Bi7Ti4NbO21 (mixed-layer Bi4Ti3O12/Bi3TiNbO9) by measurement -> unit cell a = 5.45 Å, b = 5.42 Å, c = 58.1 Å
SnS (herzenbergite, GeS type, 298 K) by measurement -> unit cell a = 4.328 Å, b = 11.19 Å, c = 3.978 Å
Mn75Ga25 (I4/mmm, film, D0_22, epitaxial on Pt-buffered MgO(001), along c) by measurement -> unit cell c = 7.2 Å
YFe2O4 (polycrystal, triclinic, stoichiometric, distorted hexagonal cell, gamma 120.62 deg, 77 K) by measurement -> unit cell a = 3.574 Å, b = 3.54 Å, c = 24.505 Å